Cu5(VO4)2O2 (stoiberite) was studied experimentally, and its monoclinic angle β equals 102.29 °.

MgCO3(H2O)3 (monoclinic) was studied experimentally, and its monoclinic angle β equals 90.4 °.